By experiment, one obtains for VF3 (R-3c, rhombohedral) a density of 3.46 g/cm³.
By experiment, one obtains for LiAlSi2O6 (α-spodumene, specific gravity, natural mineral) a density of 3.2 g/cm³.
By experiment, one obtains for Mg3Mn3B2O10 (P21/m, pinakiolite) a density of 3.96 g/cm³.
Measurements on Ti (α, 298 K) yield a density of 4.505 g/cm³.
Measurements on ZnS (F-43m, sphalerite) yield a density of 4.079 g/cm³.
By experiment, one obtains for Ni3S2 (R32, heazlewoodite, measured specific gravity, natural mineral) a density of 5.82 g/cm³.
By experiment, one obtains for SnS (Pnma, GeS type, X-ray density) a density of 5.19 g/cm³.
Measurements on Mg(PO2Cl2)2(POCl3)2 (P-1, X-ray density) yield a density of 2.04 g/cm³.
Measurements on UN (face-centred cubic, theoretical (X-ray) density) yield a density of 14.32 g/cm³.
Measurements on NaAlSi3O8 (albite) yield a density of 2.614 g/cm³.
Measurements on Ca3Cr2(SiO4)3 (uvarovite garnet, natural mineral) yield a density of 3.77 g/cm³.
By experiment, one obtains for CoAs2 (P21/c, arsenopyrite, 298 K) a density of 7.49 g/cm³.
Measurements on P (white, α) yield a density of 1.82 g/cm³.
By experiment, one obtains for H2O (ice XVI, emptied neon clathrate hydrate) a density of 0.81 g/cm³.
Measurements on NiFe2O4 (Fd-3m, inverse spinel, 298 K) yield a density of 5.37 g/cm³.
Measurements on LiFe5O8 (P4332, inverse spinel) yield a density of 4.752 g/cm³.
Measurements on Ba2AlSi5N9 (triclinic, calculated from X-ray cell) yield a density of 4.237 g/cm³.
Measurements on Cr (Im-3m, bcc) yield a density of 7.21 g/cm³.
By experiment, one obtains for PbSO4 (orthorhombic, 298 K) a density of 6.2 g/cm³.
By experiment, one obtains for Ca(IO3)2(H2O) (brueggenite) a density of 4.24 g/cm³.
Measurements on TiS2 yield a density of 3.28 g/cm³.
By experiment, one obtains for CrBe2 a density of 4.34 g/cm³.
By experiment, one obtains for CaBeAsO4(OH) (bergslagite) a density of 3.4 g/cm³.
By experiment, one obtains for Sn (white metal) a density of 7.3 g/cm³.
By experiment, one obtains for SiO2 (low-temperature quartz) a density of 2.649 g/cm³.
By experiment, one obtains for NaClO4 (orthorhombic) a density of 2.5 g/cm³.
Measurements on SiC (powder, β, 95.8% purity) yield a density of 3.2 g/cm³.
By experiment, one obtains for S (α, orthorhombic) a density of 2 g/cm³.
By experiment, one obtains for Mn (cubic allotrope) a density of 7.26 g/cm³.
By experiment, one obtains for Li3AlAs2 (orthorhombic) a density of 2.99 g/cm³.
Measurements on Ni0.488Fe0.512 (nominal 50% Ni by weight, hydrogen annealed) yield a density of 8.25 g/cm³.
Measurements on CaSO4 (orthorhombic, 298 K) yield a density of 2.962 g/cm³.